V4O7 is a narrow-gap material with a band gap of around 0.15 eV.

In2Ge2O7 has a 4.43 eV band gap.